(NH4)2CrO4 by measurement -> unit cell a = 12.21 Å, b = 6.26 Å, c = 7.63 Å
CeB6 (cubic) by measurement -> unit cell a = 4.14 Å